According to lab measurements, Li0.2Mn0.8Cl1.8 (R-3m, powder, rhombohedral, hexagonal axes, 298 K) has a unit cell of a = 3.72 Å, c = 17.51 Å.
In the laboratory, SrO2 (I4/mmm, tetragonal) shows a unit cell of a = 3.57 Å, c = 6.63 Å.
According to lab measurements, NdCrO3 (GdFeO3 type) has a unit cell of a = 5.41 Å, b = 5.49 Å, c = 7.7 Å.
According to lab measurements, CaB6 (cubic) has a unit cell of a = 4.15 Å.